Task: give the experimental result for GaSb (Imma, from site-disordered Imma to site-disordered bcc (tentative), on pressure increase, 298 K).
Answer: transition pressure 61 GPa

Task: give the experimental result for Fe (Im-3m, α, to ε, onset on increasing pressure, 463 K).
Answer: transition pressure 9 GPa